Ag3CuS2 is a semiconductor whose band gap is about 1.05 eV.

Sn2S3 is known to have a band gap of about 1.1 eV.